{"formula": "Pt", "source": "measured", "mean surface energy [J/m²]": 2.672}
{"formula": "MgO(Al2O3)1.06 (spinel, surface enthalpy)", "source": "measured", "mean surface energy [J/m²]": 1.51}
{"formula": "Au (in air, surface not clean)", "source": "measured", "mean surface energy [J/m²]": 1.21}
{"formula": "Fe (δ, in argon, 1700 K)", "source": "measured", "mean surface energy [J/m²]": 1.95}